Task: give the experimental result for Nd2S3 (cubic).
Answer: thermal conductivity 3.8 W/(m K)